Laboratory data

compound	resistivity (measured) [μΩ cm]
Pr (approximate, 300 K)	80